Laboratory data

PbI2 | lab-measured | melting point 408 °C
Na2S4 (cubic) | lab-measured | melting point 275 °C
BaF2 | lab-measured | melting point 1353 °C
PmCl3 | lab-measured | melting point 682 °C
GdB6 | lab-measured | melting point 2510 °C
CoO (cubic) | lab-measured | melting point 1830 °C
Mg3Sb2 | lab-measured | melting point 1228 °C
H2S3 | lab-measured | melting point -52 °C
MnCl2 | lab-measured | melting point 649 °C
TeBr4 | lab-measured | melting point 388 °C
Nd1.5Ba1.5Cu3O7 (incongruent (peritectic), DTA peak, in 1% O2 + Ar, oxygen content 7-delta) | lab-measured | melting point 1038 °C
Ga2O3 (approximate) | lab-measured | melting point 1800 °C
CuO | lab-measured | melting point 1336 °C
K2Cr2O7 | lab-measured | melting point 396 °C
Ga2O3 (C2/m, β, congruent, approximate) | lab-measured | melting point 1793 °C
Se (gray, hexagonal) | lab-measured | melting point 220.5 °C
CrF2 (P21/c) | lab-measured | melting point 894 °C
K2ThCl6 | lab-measured | melting point 715 °C
Hf (β, bcc) | lab-measured | melting point 2231 °C
Sm2O3 (cubic) | lab-measured | melting point 2269 °C
Tl2LiLuCl6 (1% Ce-doped) | lab-measured | melting point 400 °C
KAlSi3O8 (potassium feldspar) | lab-measured | melting point 1170 °C
LaAl4 | lab-measured | melting point 1222 °C
Pu (ε, cubic) | lab-measured | melting point 640 °C